Laboratory data

CaMn4Si5O14(OH)2(H2O) (santaclaraite, B-centred triclinic cell) by measurement -> unit cell a = 15.633 Å, b = 7.603 Å, c = 12.003 Å
Cu4SiS4 (oC144) by measurement -> unit cell a = 12.42 Å, b = 15.21 Å, c = 13.2 Å
BaCe0.8Y0.2O3 (ceramic, orthorhombic perovskite, oxygen-deficient, O3-delta) by measurement -> unit cell a = 8.921 Å, b = 6.182 Å, c = 6.184 Å
Ce0.9Fe4Sb12 (Im-3, skutterudite) by measurement -> unit cell a = 9.141 Å
Zr by measurement -> unit cell a = 3.23 Å, c = 5.15 Å
Ba2Mn2F8 by measurement -> unit cell a = 4.209 Å
Ba0.5NbO3 (hexagonal, quenched) by measurement -> unit cell a = 12.05 Å, c = 3.94 Å
FeV (cubic) by measurement -> unit cell a = 2.89 Å
EuNbO3 (I4/mcm, tetragonal perovskite) by measurement -> unit cell a = 5.687 Å, c = 8.051 Å
Ba3Pb5 (oS32) by measurement -> unit cell a = 11.148 Å, b = 9.049 Å, c = 11.368 Å
Mn2Al4Si5O18 (P6/mcc, indialite (beryl type), 298 K) by measurement -> unit cell a = 9.925 Å, c = 9.297 Å
Mg2Si (Fm-3m, powder, fluorite) by measurement -> unit cell a = 6.39 Å
Er (P63/mmc, hcp, along a) by measurement -> unit cell a = 3.559 Å
ZnP4O11 by measurement -> unit cell a = 5.302 Å, b = 22.242 Å, c = 7.412 Å
Bi4Pb1.5Ti4.5O16.5 (Aurivillius m=4.5, orthorhombic) by measurement -> unit cell a = 5.443 Å, b = 5.451 Å, c = 45.527 Å
DyCo3H4 (R-3m, powder, PuNi3 type) by measurement -> unit cell a = 5.256 Å, c = 26.77 Å
YbIr1.1Sn3.6 (tetragonal, approximate composition) by measurement -> unit cell a = 13.751 Å, c = 9.703 Å
Cs2LiCrF6 (R-3m, 12L elpasolite, Cs2NaCrF6 type, metastable high-pressure form) by measurement -> unit cell a = 6.162 Å, c = 29.38 Å
UO2.9 (orthorhombic) by measurement -> unit cell a = 6.91 Å, b = 3.92 Å, c = 4.16 Å
CdSe (single lattice constant listed, cubic cell) by measurement -> unit cell a = 6.05 Å
Cs2CuF4 (I4/mmm, K2NiF4 type) by measurement -> unit cell a = 4.403 Å, c = 14.032 Å
Ca2Mg5Si8O22(OH)2 (tremolite) by measurement -> unit cell a = 9.84 Å, b = 18.05 Å, c = 5.28 Å
Cu2P2O7 (β) by measurement -> unit cell a = 6.827 Å, b = 8.118 Å, c = 4.576 Å
La0.3Sr0.7Ti0.7Co0.3O3 (Pm-3m, powder, cubic perovskite, 298 K) by measurement -> unit cell a = 3.878 Å
Ag3SbS3 (R3c, pyrargyrite, proustite type) by measurement -> unit cell a = 11.04 Å, c = 8.72 Å
Nb3Sn (Pm-3n, A15, bronze-processed wire filaments, reacted 800 C/70 h, 300 K) by measurement -> unit cell a = 5.289 Å
Na6CaZrSi6O18 (R-3m, zirsinalite) by measurement -> unit cell a = 10.29 Å
Sr (Im-3m, bcc, high-temperature phase, stable above 557 C) by measurement -> unit cell a = 4.84 Å
Ca2SiS4 (orthorhombic) by measurement -> unit cell a = 13.46 Å
Mg(NH3)6Cl2 (K2PtCl6 type) by measurement -> unit cell a = 10.16 Å
Rb3C60 (fcc) by measurement -> unit cell a = 14.425 Å
Rh0.33Re0.67 (P63/mmc, powder, hcp, nanocrystalline, 110-125 A crystallites, measured at 340 C and corrected to room temperature, 298 K) by measurement -> unit cell a = 2.759 Å